Laboratory data

| compound | melting point [°C], lab-measured |
|---|---|
| SnCl2 | 241 |
| BBr3 | -46 |
| Al2O3 (sapphire, listed as melting or softening point) | 2040 |
| CrSi (cubic, incongruent, peritectic decomposition) | 1413 |
| Mg3Ce2(NO3)12(H2O)24 | 111.5 |
| SnSe (orthorhombic) | 860 |
| GeTe (face-centered cubic) | 724 |
| PbI2 | 408 |
| Se | 217.8 |
| BiF3 | 726 |
| WC | 2870 |
| Nd2Te3 (orthorhombic) | 1377 |
| LiAlSi2O6 (β-spodumene, liquidus maximum in phase diagram) | 1423 |
| H2SeO4(H2O)4 | -51.7 |
| CuGaS2 | 1280 |
| BaZnF4 | 790 |
| VN (face-centred cubic) | 2360 |
| Fe4P2O11 (incongruent) | 1095 |
| PdS | 950 |
| Zn2SiO4 | 1511 |
| CaFe2O4 | 1210 |
| KAlSi2O6 (leucite) | 1689 |
| Ag3Sn (ε, incongruent) | 480 |
| RbSnCl3 | 218 |
| Y2O3 | 2450 |
| DyCl3 | 657 |
| PrBr3 | 691 |
| Mn6GaSb4 (tetragonal, incongruent) | 736 |
| SiClI3 | 2 |
| NiO (bunsenite) | 1984 |
| TaGe2 (P6222, CrSi2 type (C40), incongruent, to Ta2Ge and Ge-rich liquid) | 1280 |
| Ca9YF21 | 1450 |